CsGaGeS4 (triclinic) | lab-measured | unit cell a = 7.16 Å, b = 7.59 Å, c = 14.63 Å
HfO2 (P42/nmc, tetragonal, fluorite-type cell, at high temperature (2000, unit not stated)) | lab-measured | unit cell a = 5.17 Å, c = 5.33 Å